Reported measurements

Hg0.8V0.2Ba2Ca2Cu3O8.3 (1223, after annealing, midpoint, nominal composition before annealing) | experimental | superconducting temperature 122 K
Be0.957Re0.043 (Fd-3m, Be22Re type) | experimental | superconducting temperature 9.6 K
TbMo6S8 | experimental | superconducting temperature 1.4 K
Ti50Nb25Ta25 (polycrystal, nominal composition, cast and homogenized) | experimental | superconducting temperature 8.6 K
CeCoIn5 (ambient pressure) | experimental | superconducting temperature 2.3 K
Zr3Rh (amorphous, liquid quenched) | experimental | superconducting temperature 4.4 K
Mo6YbS8 | experimental | superconducting temperature 9.2 K
Gd5Ba7Cu12O26 (Pmm2, maximum Tc, oxygen content 26-δ) | experimental | superconducting temperature 22 K
Pb (fcc) | experimental | superconducting temperature 7.2 K
Y0.86Ca0.14Ba2Cu3O6.788 | experimental | superconducting temperature 78 K
Sr2RuO4 (highest-purity crystals) | experimental | superconducting temperature 1.5 K
UPt3 | experimental | superconducting temperature 0.51 K
WRe (tetragonal) | experimental | superconducting temperature 5.2 K
SN ((SN)x polymer) | experimental | superconducting temperature 0.26 K
YBa2Cu3O6.93 (Y123, defect perovskite, approximate value, near-optimal oxygen content) | experimental | superconducting temperature 90 K
La (hexagonal) | experimental | superconducting temperature 4.8 K
Er1.2Mo6S8 (R-3, Chevrel phase) | experimental | superconducting temperature 1.9 K
Os (zero magnetic field) | experimental | superconducting temperature 0.66 K
PRuTi (C22 (Fe2P type)) | experimental | superconducting temperature 1.3 K
W (film, highest among evaporated and sputtered films) | experimental | superconducting temperature 4.1 K
HgBa2CaCu2O6 (film, Hg-1212, annealed after deposition; oxygen content 6+x) | experimental | superconducting temperature 122 K
YBa2Cu2.75Ni0.25O7 | experimental | superconducting temperature 64 K
La1.85Sr0.15CuO4 (resistive midpoint, nominal oxygen content) | experimental | superconducting temperature 39 K
Lu1.2Mo6S8 (Chevrel) | experimental | superconducting temperature 2 K
GeIr (Pnma, B13, MnP type) | experimental | superconducting temperature 4.7 K
PrIr2Zn20 (CeCr2Al20 type) | experimental | superconducting temperature 0.05 K
La1.85Ba0.15CuO4 (onset) | experimental | superconducting temperature 33 K
Nb3SiSnV3 | experimental | superconducting temperature 4 K
MoN (film, hexagonal, bias sputtered) | experimental | superconducting temperature 13 K
Ba8Si46 (type-I clathrate) | experimental | superconducting temperature 8 K
Y2C2Br2 (layered carbide halide) | experimental | superconducting temperature 5 K
Ta10Mo22Cr13Re35Ru20 (tetragonal) | experimental | superconducting temperature 4 K